composition, source, unit cell
"Co2N (L'3, orthorhombically deformed)", measured, "a = 2.84 Å, b = 4.63 Å, c = 4.33 Å"
"BaTiO3 (Pm-3m, perovskite)", measured, a = 4.012 Å
Na3(H2O)Si3Al3O12 (JBW nepheline hydrate), measured, "a = 7.503 Å, b = 8.233 Å, c = 5.23 Å"
"Bi2O3 (β, tetragonal)", measured, "a = 10.952 Å, c = 5.631 Å"
"SrF2 (Fm-3m, fluorite)", measured, a = 5.81 Å
AuBe (cP8), measured, a = 4.67 Å
SrMn2Si2O7(OH)2(H2O) (hennomartinite), measured, "a = 6.255 Å, b = 9.034 Å, c = 13.397 Å"
PrMg2, measured, a = 8.696 Å
PdSn (orthorhombic), measured, "a = 3.86 Å, b = 6.12 Å, c = 6.31 Å"
"TiH1.54 (δ, fcc, cathodically formed hydride layer)", measured, a = 4.41 Å
"TmRh2Ge2 (I4/mmm, CeAl2Ga2 type)", measured, "a = 4.062 Å, c = 10.129 Å"
TiO2 (TiO2 II), measured, "a = 4.531 Å, b = 5.498 Å, c = 4.9 Å"
UN (fcc), measured, a = 4.88 Å
"CeMn2.1Ni2.9 (F-43m, AuBe5 type)", measured, a = 7.07 Å
"LiAl (Fd-3m, NaTl type, 300 K)", measured, a = 6.376 Å
Be12Mo (body-centred tetragonal), measured, "a = 7.271 Å, c = 4.234 Å"